Values from experiment

Mg3Si2O5(OH)4 (chrysotile) | measured | birefringence 0.008
S (orthorhombic, mean value) | measured | birefringence 0.282
Be3Al2Si6O18 (P6/mcc, at 589 nm, beryl, natural emerald variety) | measured | birefringence 0.006
SrTiO3 (fully 18O-substituted, approximate low-temperature maximum, under 1.40 kV/cm along [110]) | measured | birefringence 0.0024
Mn2(AsO4)(OH) (at 589 nm, eveite) | measured | birefringence 0.032
SbTaO4 (at 589 nm, stibiotantalite) | measured | birefringence 0.08
Mg9(SiO4)4(OH)2 (clinohumite) | measured | birefringence 0.03
NH4H2PO4 | measured | birefringence 0.045
Fe3(PO4)2(H2O)8 (at 589 nm, vivianite) | measured | birefringence 0.054
CaSO4 (at 589 nm, anhydrite, maximum birefringence) | measured | birefringence 0.043
Ca2Mg5Si8O22(OH)2 (at 589 nm, tremolite, maximum birefringence) | measured | birefringence 0.028
PbWO4 (at 589 nm, stolzite) | measured | birefringence 0.08
BPO4 (at 1014 nm) | measured | birefringence 0.0052
AlO(OH) (Pnma, at 589 nm, diaspore) | measured | birefringence 0.04
NaAlSi2O6(H2O) (at 589 nm, analcite, anomalous, natural sample) | measured | birefringence 0.002
Na4Sn5O2S10(H2O)18 (at 589 nm) | measured | birefringence 0.0016